Laboratory data

MnSe (fcc) | measured | Néel temperature 160 K
UNiAlH2 (hydride, approximate H content) | measured | Néel temperature 95 K
MnO (rock-salt) | measured | Néel temperature 118 K
LiFePO4 (powder, olivine) | measured | Néel temperature 52 K
Cr2O3 (trigonal crystal structure) | measured | Néel temperature 307.3 K
Dy | measured | Néel temperature 178.65 K
FeO (face-centered cubic) | measured | Néel temperature 198 K
FePO4 (α, trigonal) | measured | Néel temperature 24.2 K